compound, source, Young's modulus [GPa]
"Sn (polycrystal, rolled)", lab-measured, 46.6
Pt (293 K), lab-measured, 161.81
Mn0.45Zn0.50Fe2.05O4 (ceramic), lab-measured, 178
BaTiO3, lab-measured, 120
"Si (film, polysilicon, second set (MUMPs), 298 K)", lab-measured, 155
"HfC0.967 (ceramic, hot-pressed, 3% porosity, adjusted to zero porosity, 298 K)", lab-measured, 462
"TmZn (polycrystal average from single-crystal constants, 300 K)", lab-measured, 97
"Cu (polycrystal, electrodeposited, pyrophosphate bath, fine-grained)", lab-measured, 117.68
Pu (β), lab-measured, 40
"ZnO (polycrystal, 298 K)", lab-measured, 123.5
"BaSO4 (barite, along 45 deg between b and c)", lab-measured, 36.9
"TiAl3 (I4/mmm, DO22)", lab-measured, 200
"Au (polycrystal, drawn rod)", lab-measured, 76.3
"Ca (fcc, average)", lab-measured, 24.1
"Bi2S2.91Cl0.09 (polycrystal, 298 K)", lab-measured, 43.6
"Si (Fd-3m, diamond cubic, 298 K)", lab-measured, 179